Measured properties

## Li (Im-3m, bcc, 300 K)
Measured results
heat capacity: 24.78 J/(mol K)

## CuBr (α, 298.15 K)
Measured results
heat capacity: 54.744 J/(mol K)

## Mg(OH)2
Measured results
heat capacity: 77.51 J/(mol K)

## GaAs (zincblende, 300 K)
Measured results
heat capacity: 50.6 J/(mol K)

## As2S3 (298 K)
Measured results
heat capacity: 116 J/(mol K)

## Li2O (298.15 K)
Measured results
heat capacity: 54.18 J/(mol K)

## KI (270 K)
Measured results
heat capacity: 52 J/(mol K)

## Si (Fd-3m, diamond, 293 K)
Measured results
heat capacity: 19 J/(mol K)